Laboratory data

compound, source, unit cell
"MnFe2O4 (Fd-3m, spinel, 298 K)", lab-measured, a = 8.52 Å
BaPbO3 (cubic perovskite), lab-measured, a = 4.262 Å
"Ce5Sn3Cu (P63/mcm, Hf5Sn3Cu type)", lab-measured, "a = 9.474 Å, c = 6.699 Å"
"CrNbN (Z phase, tetragonal)", lab-measured, c = 7.391 Å
"Nb3Ir (Pm-3n, A15)", lab-measured, a = 5.133 Å
"K3Pb7P3Cr3O24F2 (P63/m, powder, apatite, nominal composition)", lab-measured, "a = 10.17 Å, c = 7.48 Å"
"AuBa2Y0.6Ca0.4Cu2O7 (powder, Au-1212, nominal composition)", lab-measured, "a = 3.83 Å, c = 12.111 Å"
"MgAl2.84Fe0.16O(OH)(SiO4)2 (yoderite, subcell; true supercell is a x 6b x 2c)", lab-measured, "a = 8.022 Å, b = 5.816 Å, c = 7.25 Å"
Na0.6TaSe2 (Na content approximate), lab-measured, a = 3.458 Å
"YBa2(Cu0.95Co0.05)3O7 (polycrystal, tetragonal 123, oxygen-annealed, nominal oxygen content 7)", lab-measured, "a = 3.87 Å, b = 3.871 Å, c = 11.622 Å"
"W3O (Pm-3n, A15)", lab-measured, a = 5.036 Å
"Dy9.33(SiO4)6O2 (P63/m, powder, apatite)", lab-measured, "a = 9.373 Å, c = 6.784 Å"
"NaCaHSiO4 (monoclinic, monoclinic, unique axis c)", lab-measured, "a = 5.71 Å, b = 5.45 Å, c = 7.03 Å"
"UOSe (P4/nmm, PbFCl type)", lab-measured, a = 3.908 Å
"YBa2Cu3O6 (P4/mmm, oxygen-deficient perovskite, 298 K)", lab-measured, "a = 3.864 Å, c = 11.849 Å"
Sn2P2Se6 (monoclinic), lab-measured, c = 11.718 Å
"Mn2Au (I4/mmm, MoSi2 type)", lab-measured, a = 3.35 Å
"Zr0.02Ce0.98O2 (cubic, hydrothermally treated at 1000 C)", lab-measured, a = 5.405 Å
"CuTiZr(PO4)3 (powder, prepared at 1200 °C in air)", lab-measured, "a = 8.733 Å, c = 22.042 Å"
K4Fe(CN)6(H2O)3 (monoclinic), lab-measured, "a = 9.34 Å, b = 16.87 Å, c = 9.34 Å"
YMn2O5 (4.2 K), lab-measured, "a = 7.27 Å, b = 8.46 Å, c = 5.66 Å"
"USb (Fm-3m, NaCl type)", lab-measured, a = 6.203 Å
NbSe2 (3R), lab-measured, c = 18.77 Å
Sr10(PO4)5.5(BO4)0.5(BO2) (trigonal), lab-measured, "a = 9.797 Å, c = 7.306 Å"